compound & method & work function [eV] \\
\hline
Ti (approximate value) & experiment & 4.3 \\
Si & experiment & 4.6 \\
Ta (Im-3m, (110) face, bcc) & experiment & 4.73 \\
BaO & experiment & 0.99 \\
Sm & experiment & 2.7 \\
Ca12Al14O33 (C12A7 cage structure, electride, electron-doped) & experiment & 2.1 \\
TiC (2000 K) & experiment & 3.82 \\
Re (Richardson work function, not temperature-corrected) & experiment & 5.1 \\
Ta (Im-3m, bcc) & experiment & 4.15 \\
RuO2 (film, polycrystalline) & experiment & 5.2 \\
Ta (apparent Richardson value, uncorrected for temperature dependence) & experiment & 4.12 \\
Sr (fcc) & experiment & 2.59 \\
Gd2O3 & experiment & 2.2 \\
In2O3 (film, Sn-doped, degenerate transparent conductor (ITO)) & experiment & 4.8 \\
Cd (hexagonal) & experiment & 4.08 \\
CrB2 (thermionic constant term) & experiment & 3.36 \\
LaB6 (thermionic electron emitter) & experiment & 2.7 \\
W ((112) face, Richardson value, A = 120 A/cm2/K2) & experiment & 4.65 \\
Pd & experiment & 4.98 \\
Tl (average over several experimental determinations) & experiment & 3.7 \\
W ((011) face, bcc) & experiment & 5.7 \\
Cs (Im-3m, polycrystal, bcc, mean of published values) & experiment & 1.89 \\
Cs (Im-3m, film, (110) face, bcc, deposited on W(110), face not verified) & experiment & 2.06 \\
NdS (1700 K) & experiment & 3.89 \\
Tl (mean of literature values, surface cleanliness less certain) & experiment & 4.05 \\
Ti (mean of literature values) & experiment & 4.14 \\
Te & experiment & 5 \\
Co (typical literature value) & experiment & 5 \\
RuO2 (film, metal gate) & experiment & 4.9 \\
Ag ((111) face) & experiment & 4.74 \\
Nd2O3 (apparent (Richardson) work function) & experiment & 2.3 \\
W ((012) face) & experiment & 4.46 \\